Laboratory data

## (NO)2S2O7
Experimental results
melting point: 233 °C

## Al2TiO5 (β)
Experimental results
melting point: 1890 °C

## Sm
Experimental results
melting point: 1074 °C

## PCl5 (tetragonal, triple point, sublimes at lower temperature)
Experimental results
melting point: 167 °C

## ThSi2 (β, approximate)
Experimental results
melting point: 1900 °C

## BS2
Experimental results
melting point: 417 °C

## W
Experimental results
melting point: 3415 °C

## FeAl (Pm-3m, B2)
Experimental results
melting point: 1330 °C

## ZrC (fcc)
Experimental results
melting point: 3400 °C

## MgF2 (P42/mnm)
Experimental results
melting point: 1255 °C

## P2Cl4
Experimental results
melting point: -28 °C

## CaBr2 (on heating)
Experimental results
melting point: 738.4 °C

## TiMn4 (incongruent, peritectic to liquid + TiMn3; phase lies near 81.5 at.% Mn)
Experimental results
melting point: 1230 °C

## Ba2GeO4
Experimental results
melting point: 1835 °C

## Sb2OS2 (kermesite)
Experimental results
melting point: 517 °C

## Mn
Experimental results
melting point: 1260 °C